composition, source, refractive index
"K2ZrSi6O15 (at 589 nm, dalyite, triclinic, least principal value)", measured, 1.575
AlAs (at 1300 nm), measured, 2.92
"KB5O8(H2O)4 (at 650 nm, along b, 298 K)", measured, 1.4319
"La2(CO3)3(H2O)9 (at 589 nm, lanthanite, greatest principal value)", measured, 1.613
"FeSO4(H2O)7 (at 589 nm, melanterite, single value for biaxial crystal)", measured, 1.478
"Mn5(AsO4)2(OH)4 (at 589 nm, arsenoclasite, corrected from originally reported 1.808, least principal value)", measured, 1.787
"Ge40S60 (amorphous, film, at 632.8 nm, before light exposure)", measured, 2.577
"AlP (zincblende, at photon energy near the band gap, 300 K)", measured, 3.03
"Al2Be3Si6O18 (P6/mcc, at 589 nm, beryl, light blue aquamarine, in the basal plane)", measured, 1.5715
"GaN (long-wavelength electronic limit n_inf, extrapolated, along c)", measured, 2.31
GeO2 (amorphous), measured, 1.571
"TmPO4 (at 589 nm, in the basal plane)", measured, 1.678